Q: What thermal conductivity has been measured for BaSO4 (barite, crystal orientation unknown, 273 K)?
A: 1.72 W/(m K).

Q: What thermal conductivity has been measured for PbF2 (Fm-3m)?
A: 3.15 W/(m K).